Measured properties

Experiment gives U (orthorhombic, 293 K) a unit cell of a = 2.86 Å, b = 5.88 Å, c = 4.95 Å. Experiments find that Ba3BP3O12 (orthorhombic) has a unit cell of b = 14.29 Å.